BaTiO3 | measured | unit cell a = 3.99 Å, c = 4.03 Å
Ca3In (Fm-3m, Fe3Al type (D0_3)) | measured | unit cell a = 7.86 Å
CaIr2 (Fd-3m, C15) | measured | unit cell a = 7.54 Å
KCl (internal standard for powder diffraction) | measured | unit cell a = 6.29 Å
Li2CsC60 (fcc) | measured | unit cell a = 14.08 Å
(NH4)2Cr2O7 | measured | unit cell a = 7.78 Å, b = 7.54 Å, c = 13.27 Å
MnLi(PO3)3 | measured | unit cell a = 8.67 Å, b = 8.76 Å, c = 8.45 Å
SrCo0.5Al0.3Fe0.2O2.58 (Pm-3m, ceramic, cubic perovskite, slow cooled) | measured | unit cell a = 3.89 Å
CsNd(SO4)2 (monoclinic, B2 setting, unique axis c) | measured | unit cell a = 9.41 Å, b = 7.77 Å, c = 5.44 Å
Ca(OCl)2(H2O)3 | measured | unit cell a = 12.06 Å, c = 8.67 Å
Ca0.86Sr0.14CuO2 (ceramic, tetragonal, 298 K) | measured | unit cell a = 3.86 Å, c = 3.21 Å
MgAl0.82Mn1.18O4 (spinel) | measured | unit cell a = 8.34 Å
BaY0.5U0.5O3 (Fm-3m, (NH4)3FeF6 type) | measured | unit cell a = 8.69 Å
EuNiSi2 (CeNiSi2 type) | measured | unit cell a = 4.14 Å, b = 16.56 Å, c = 4 Å
V3O5 (low-temperature phase, 298 K) | measured | unit cell b = 5.04 Å
CsSnI3 (orthorhombic perovskite, 300 K) | measured | unit cell a = 8.69 Å, b = 12.38 Å, c = 8.64 Å
Li2CdGeS4 (orthorhombic) | measured | unit cell a = 7.74 Å, b = 6.85 Å, c = 6.37 Å
Ca0.75Sr0.25C2O4(H2O) (powder, whewellite) | measured | unit cell a = 6.33 Å, b = 14.77 Å, c = 10.26 Å
ScGaZn4O7 (P63/mmc, (1,4)-type) | measured | unit cell a = 3.26 Å, c = 32.89 Å
GdCo4B (P6/mmm, CeCo4B type, 298 K) | measured | unit cell a = 5.06 Å
GaSe (R3m, γ) | measured | unit cell a = 3.75 Å, c = 23.91 Å
NbTe4 (P4/mcc, subcell of superstructure) | measured | unit cell a = 6.5 Å, c = 6.84 Å
Si3N4 (α) | measured | unit cell a = 7.77 Å
Y2Pb(SiS4)2 | measured | unit cell a = 8.84 Å
Nb2O5 (α) | measured | unit cell a = 20.39 Å, b = 3.82 Å, c = 19.47 Å
Pb4(CO3)2(SO4)(OH)2 (susannite) | measured | unit cell a = 9.08 Å, c = 11.61 Å
S (α face-centered orthorhombic) | measured | unit cell a = 10.5 Å, b = 12.95 Å, c = 24.6 Å
ZnO (298 K) | measured | unit cell a = 3.24 Å, c = 5.18 Å
CrSi2 (γ hP9) | measured | unit cell a = 4.42 Å
ZnGeN2 (orthorhombic) | measured | unit cell a = 6.44 Å, b = 5.45 Å, c = 5.19 Å
SiC (15R) | measured | unit cell c = 37.7 Å
PrCl3(H2O)7 (pseudomonoclinic A-centred cell, Z=4, 298 K) | measured | unit cell a = 9 Å, b = 10.5 Å, c = 12.4 Å